Reported measurements

formula	defect level above the valence band (measured) [eV]
Ge (acceptor, first of three acceptor levels, for Au)	0.16
GaAs (thermal energy, from fitting between 77 and 300 K, for Cr)	0.7
Si (double donor, interstitial Zr, for Zr)	0.32
Si (Al-doped p-type, one of two bistable pair configurations, assignment tentative, for Fe-Al pair)	0.2
GaAs (+/2+ transition, As on Ga site, EL2 defect, for As antisite)	0.5
GaAs (F-43m, zincblende, acceptor, for Cu)	0.19
Si (double donor, probably interstitial, for Ta)	0.19
GaP (acceptor, neutral to singly ionized (0/-), substitutional Ga site, for Cr)	1.13
GaP (acceptor, for Cd, 300 K)	0.092
Si (donor, interstitial, for Ru)	0.26
CdTe (acceptor, second ionisation level (-/2-), for Cd vacancy)	0.23
Si ((111) face, +/0 level, amphoteric, at the (111) Si/SiO2 interface, not bulk, for P_b centre (trivalent Si dangling bond at Si/SiO2 interface))	0.3
GaAs (deep acceptor, slope of Hall curve, for Fe)	0.58
GaN (acceptor, -/0, Ga site, for Be)	0.113
Si (at the Si-SiO2 interface, lower interface-state density peak, for dangling bond (P_b center))	0.3
Ge (acceptor, for Fe)	0.52